Values from experiment

W (Im-3m, bcc, low-temperature term of two-exponential fit, for W) | lab-measured | activation energy of diffusion 125 kcal/mol
Ti (Im-3m, polycrystal, β, higher-energy term of two listed, for Ti, 1173 to 1813 K) | lab-measured | activation energy of diffusion 60 kcal/mol
Ag0.973Cd0.027 (for Ag, 773 to 1073 K) | lab-measured | activation energy of diffusion 38 kcal/mol
Sn (for Au, along c) | lab-measured | activation energy of diffusion 11 kcal/mol
Mg (for Mg, in the basal plane, 773 to 903 K) | lab-measured | activation energy of diffusion 33 kcal/mol
Fe0.9062Si0.0938 (for Si) | lab-measured | activation energy of diffusion 51 kcal/mol
Au0.51Cd0.49 (Pm-3m, B2, for Cd, 623 to 873 K) | lab-measured | activation energy of diffusion 31 kcal/mol
Na0.78WO3 (for Na, 937 to 1105 K) | lab-measured | activation energy of diffusion 52 kcal/mol
Cr0.69Fe0.31 (polycrystal, for Cr, 1223 to 1593 K) | lab-measured | activation energy of diffusion 76 kcal/mol
CuZn (β-brass, disordered, for Zn, 772 to 991 K) | lab-measured | activation energy of diffusion 19 kcal/mol
Ti (polycrystal, beta, low-energy term of two-exponential fit, for P, 1223 to 1873 K) | lab-measured | activation energy of diffusion 24 kcal/mol
Fe (α, for Fe) | lab-measured | activation energy of diffusion 60 kcal/mol
Au0.8Ni0.2 (63Ni tracer, for Ni, 1153 to 1213 K) | lab-measured | activation energy of diffusion 48 kcal/mol
V0.8Nb0.2 (intrinsic diffusion coefficient, for V, 1677 to 2023 K) | lab-measured | activation energy of diffusion 60 kcal/mol
Mg (polycrystal, for In, 745 to 883 K) | lab-measured | activation energy of diffusion 28 kcal/mol
Fe (Fm-3m, fcc, for Ni) | lab-measured | activation energy of diffusion 64 kcal/mol
Fe0.794Al0.206 (polycrystal, for Fe) | lab-measured | activation energy of diffusion 63 kcal/mol
Fe (α, paramagnetic, for Fe, 1082 to 1174 K) | lab-measured | activation energy of diffusion 61 kcal/mol
Mo0.111Ti0.889 (intrinsic diffusion coefficient, for Ti) | lab-measured | activation energy of diffusion 38 kcal/mol
Cu0.84Al0.16 (for Al) | lab-measured | activation energy of diffusion 54 kcal/mol
W (0.04% Fe, for Fe, 2200 to 2800 K) | lab-measured | activation energy of diffusion 140 kcal/mol
Pd0.9Ni0.1 (for T) | lab-measured | activation energy of diffusion 5.6 kcal/mol
Ti (polycrystal, β, 99.62% pure, for U, 1188 to 1473 K) | lab-measured | activation energy of diffusion 29 kcal/mol
PdH0.75 (long-range diffusion, quenched sample, for H, 200 to 250 K) | lab-measured | activation energy of diffusion 5.5 kcal/mol
Pu (δ, chemical diffusion, 2.5-6.5 at% Ga, for Ga, 673 to 807 K) | lab-measured | activation energy of diffusion 33 kcal/mol
Pb (for Au, 463 to 573 K) | lab-measured | activation energy of diffusion 9.3 kcal/mol
Fe0.9096Si0.0904 (for Si) | lab-measured | activation energy of diffusion 51 kcal/mol
Co0.6Ga0.4 (polycrystal, for Co) | lab-measured | activation energy of diffusion 62 kcal/mol
Mg (P63/mmc, hcp, second of two lattice directions, for Mg) | lab-measured | activation energy of diffusion 32 kcal/mol
Nb0.5U0.5 (polycrystal, for U, 1473 to 1723 K) | lab-measured | activation energy of diffusion 57 kcal/mol
Ni (above Curie point, for D, 623 to 873 K) | lab-measured | activation energy of diffusion 8.9 kcal/mol
Sn (for Sn, along [100], 433 to 496 K) | lab-measured | activation energy of diffusion 25 kcal/mol